| compound | formation enthalpy [kJ/mol], experimental |
|---|---|
| TiN (nonstoichiometric compound, 298 K) | -336.4 |
| Na3AsO4(H2O)12 (298.15 K) | -5092 |
| Mg2Cu (orthorhombic, 298 K) | -29.5 |
| Ca5Hg3 (298 K) | -360 |
| MnH0.5 | -3.99 |
| HgS (cinnabar, 298 K) | -57.3 |
| K2ReCl6 (298 K) | -1310.4 |
| TmN (Fm-3m, rock salt) | -334 |
| PdSi | -54 |
| GeP | -25.1 |
| La(OH)3 (amorphous) | -1410 |
| SrC2 (298 K) | -84.6 |
| Ag2O (298 K) | -29.09 |
| BeO (298 K) | -608.6 |
| LiCl | -408.9 |
| BaSO4 | -1470 |
| CoP3 (relative to white phosphorus, 298 K) | -204.7 |
| Pb2SO5 (298 K) | -1182 |
| Mo2S3 (298 K) | -406.87 |
| KH | -58.99 |
| FeS2 (β, cubic) | -174 |
| MgSiO3 (P21/c, low-clinoenstatite, 298 K) | -1544.2 |
| Nd2O3 (P-3m1, A-type (hexagonal), 298.15 K) | -1808 |
| Tl2O3 (298.15 K) | -394.6 |
| GaSb (F-43m, zincblende, 298 K) | -41.6 |
| Bi2(SeO3)3 (298.15 K) | -1401.8 |
| YIr (298 K) | -132 |
| Ca4Al2Fe2O10 (298 K) | -5070 |
| Al2O3 | -1691 |
| Sm2O3 (C2/m, B-type (monoclinic), 298.15 K) | -1815 |
| (NH4)2HPO4 (298 K) | -1574 |
| CuCl2(H2O)2 (Pmna, 298 K) | -808 |